Measured properties

Experiments find that Tl (in the basal plane, 273 to 373 K) has a linear thermal expansion coefficient of 30 10⁻⁶/K. Experiment gives ZrO2 (pure, unstabilised zirconia, 293 to 473 K) a linear thermal expansion coefficient of 8 10⁻⁶/K. Experiments find that Mo (polycrystal, >99% pure, annealed, 298 K) has a linear thermal expansion coefficient of 4.9 10⁻⁶/K. Experiments find that Pt0.798Ir0.202 (83 to 273 K) has a linear thermal expansion coefficient of 7.53 10⁻⁶/K. Experiments find that B has a linear thermal expansion coefficient of 5.4 10⁻⁶/K. Experiment gives Fe2SiO4 (873 K) a linear thermal expansion coefficient of 10.5 10⁻⁶/K. Experiments find that Ni (348 to 533 K) has a linear thermal expansion coefficient of 14.6 10⁻⁶/K. Experiments find that Y (P63/mmc, α, hcp, in the basal plane, 300 K) has a linear thermal expansion coefficient of 4.6 10⁻⁶/K. Experiments find that TiNi (near-equiatomic alloy) has a linear thermal expansion coefficient of 10 10⁻⁶/K. Experiments find that Al2O3 (ceramic, α, Lucalox, translucent, small MgO addition) has a linear thermal expansion coefficient of 6.5 10⁻⁶/K. Experiments find that Si3N4 (ceramic, hot pressed, 273 to 1273 K) has a linear thermal expansion coefficient of 2.6 10⁻⁶/K. Experiments find that Co (averaged over directions, 600 K) has a linear thermal expansion coefficient of 15.1 10⁻⁶/K. Experiments find that BeO (P63mc, bromellite, in the basal plane, 300 K) has a linear thermal expansion coefficient of 5.64 10⁻⁶/K. Experiments find that Al (sheet) has a linear thermal expansion coefficient of 23 10⁻⁶/K. Experiment gives Cs (298 K) a linear thermal expansion coefficient of 97.4 10⁻⁶/K. Experiment gives In (along a, 293 K) a linear thermal expansion coefficient of 52.9 10⁻⁶/K.